Take the band gap of Pb2GeS4 to be 2.29 eV.

PbTe has a band gap of about 0.31 eV.